Experimental results

Hf (polycrystal average from elastic constants) by measurement -> shear modulus 56 GPa
Al (sqrt(C44(C11-C12)/2) from single-crystal constants, 300 K) by measurement -> shear modulus 25 GPa
Zn (torsion modulus, rod axis along given direction, along 41.8 deg from c) by measurement -> shear modulus 27 GPa
Ca5(PO4)3F (fluorapatite, isotropic polycrystalline average) by measurement -> shear modulus 47 GPa
Th (Fm-3m, fcc) by measurement -> shear modulus 28 GPa
Co by measurement -> shear modulus 80 GPa
NaCl (Fm-3m, rock salt, Hill average of measured single-crystal elastic constants, 300 K) by measurement -> shear modulus 14 GPa
MoSi2 (I4/mmm, tetragonal, sample density 5.966 g/cm3, about 95% dense, 298 K) by measurement -> shear modulus 163 GPa
Al2O3 (ceramic, translucent alumina, commercial grade) by measurement -> shear modulus 162 GPa
C (Fd-3m, film, diamond, ultrananocrystalline film, low density, softened by grain boundaries) by measurement -> shear modulus 195 GPa
TlBr by measurement -> shear modulus 8.9 GPa
Mg (polycrystal, typical value) by measurement -> shear modulus 16 GPa